Values from experiment

## FeSe (P4/nmm, β, PbO type, slight Fe excess)
Experimental results
superconducting temperature: 8 K

## CaLaBa(Cu0.99Fe0.01)3O7 (P4/mmm, polycrystal, tetragonal, fresh sample)
Experimental results
superconducting temperature: 74 K

## URu2Si2 (I4/mmm, ThCr2Si2 type)
Experimental results
superconducting temperature: 1.4 K

## DyBa2Cu3O7 (film, 600 A epitaxial layer on La0.667Ca0.333MnO3, transition width 2 K)
Experimental results
superconducting temperature: 85 K

## Na0.80(NH3)0.60Fe1.86Se2 (ammonia-poor phase II)
Experimental results
superconducting temperature: 45 K

## Bi2Sr2CaCu2O8 (Bi-2212, near-optimal doping)
Experimental results
superconducting temperature: 82 K

## YBa2Cu2.94Ni0.06O7.00 (orthorhombic 1-2-3, zero resistance)
Experimental results
superconducting temperature: 82 K

## Sr2RuO4 (optimum value, high-purity crystal)
Experimental results
superconducting temperature: 1.5 K

## Mo0.62Re0.38 (film, A15, sputtered, metastable, mostly A15 film)
Experimental results
superconducting temperature: 15 K

## VN0.76 (Fm-3m, B1 (NaCl))
Experimental results
superconducting temperature: 2.7 K

## HfN (Fm-3m, B1 (NaCl type), about 0% nonmetal vacancies)
Experimental results
superconducting temperature: 8.8 K

## Tl2Ba2Ca3Cu4O12 (polycrystal, 2234, zero resistance, onset 112 K, sample contained impurity phases)
Experimental results
superconducting temperature: 108 K

## Tc
Experimental results
superconducting temperature: 8 K

## Sn (β (tetragonal))
Experimental results
superconducting temperature: 3.72 K

## YC2
Experimental results
superconducting temperature: 3.88 K

## Tl2Ba2Ca2Cu3O10 (2-2-2-3, oxygen content nominal, not single-phase)
Experimental results
superconducting temperature: 125 K

## MoS2 (1T)
Experimental results
superconducting temperature: 4 K

## BaNi2As2
Experimental results
superconducting temperature: 0.7 K

## Mo2C (approximate)
Experimental results
superconducting temperature: 3 K

## Y0.18La0.24Nd0.14Sm0.14Eu0.15Gd0.15Ba2Cu3O7 (oxygen deficient, O7-delta)
Experimental results
superconducting temperature: 93 K

## NbMo6S8 (Chevrel phase)
Experimental results
superconducting temperature: 3.5 K

## Ga (stable phase)
Experimental results
superconducting temperature: 1.08 K

## TlBa2CaCu2O7 (nominal ideal oxygen content)
Experimental results
superconducting temperature: 91 K

## Ti (polycrystal, 99.999% pure, as rolled)
Experimental results
superconducting temperature: 0.5113 K

## La7Ni3
Experimental results
superconducting temperature: 2.4 K

## Tl2CaBa2Cu2O8 (I4/mmm, maximum value)
Experimental results
superconducting temperature: 119 K

## TlSrLaCuO5
Experimental results
superconducting temperature: 40 K

## Zr2Rh (CuAl2 type)
Experimental results
superconducting temperature: 11.2 K

## LuNi2B2C
Experimental results
superconducting temperature: 16.1 K

## La3S4 (I-43d, Th3P4 type)
Experimental results
superconducting temperature: 8.2 K

## Zr (polycrystal, pure crystalline Zr)
Experimental results
superconducting temperature: 0.6 K

## Ag0.69Al0.31
Experimental results
superconducting temperature: 0.12 K